Measured properties

Measurements on TiO2 (rutile, along a, 366 K) yield a thermal conductivity of 5.54 W/(m K).
By experiment, one obtains for SiO2 (α-quartz, 295 K) a thermal conductivity of 7.7 W/(m K).
Measurements on CaF2 (298 K) yield a thermal conductivity of 9.71 W/(m K).
By experiment, one obtains for Pb0.5In0.5 (approximate, composition converted from wt%, 77 K) a thermal conductivity of 9.1 W/(m K).
Measurements on SiC (ceramic, commercial substrate) yield a thermal conductivity of 270 W/(m K).
By experiment, one obtains for Ag (173 K) a thermal conductivity of 418.9 W/(m K).
Measurements on K1.25Pb3.5Bi7.25Se15 (polycrystal, approximate value, ingot, 298 K) yield a thermal conductivity of 1.5 W/(m K).
Measurements on Ni (273 K) yield a thermal conductivity of 87.2 W/(m K).
By experiment, one obtains for Al2O3 (ceramic, approximate typical value, 298 K) a thermal conductivity of 30 W/(m K).
Measurements on Sn (normal state; typical value, depends on purity and specimen size, 0.6 K) yield a thermal conductivity of 4500 W/(m K).
Measurements on NaF (Fm-3m, 300 K) yield a thermal conductivity of 16 W/(m K).
By experiment, one obtains for Y3Sc2Al3O12 (garnet, Nd,Cr-doped laser crystal) a thermal conductivity of 10.8 W/(m K).
Measurements on Os (hcp) yield a thermal conductivity of 104.92 W/(m K).
By experiment, one obtains for Cr3B4 (293 K) a thermal conductivity of 20.5 W/(m K).
Measurements on C (diamond, natural diamond, approximate, 300 K) yield a thermal conductivity of 2000 W/(m K).
Measurements on SiO2 (amorphous) yield a thermal conductivity of 1.47 W/(m K).
By experiment, one obtains for TiO2 (P42/mnm, ceramic, rutile, commercial ceramic, 298 K) a thermal conductivity of 5.02 W/(m K).
Measurements on Li (83 K) yield a thermal conductivity of 87.9 W/(m K).
By experiment, one obtains for Sm2Zr2O7 (Fd-3m, ceramic, pyrochlore, 1073 K) a thermal conductivity of 1.5 W/(m K).
Measurements on Al (478 K) yield a thermal conductivity of 222 W/(m K).
By experiment, one obtains for H2O (ice, near 0 C) a thermal conductivity of 2.3 W/(m K).
By experiment, one obtains for Li (100 K) a thermal conductivity of 105 W/(m K).
By experiment, one obtains for W (1273 K) a thermal conductivity of 114 W/(m K).
Measurements on TiN yield a thermal conductivity of 19 W/(m K).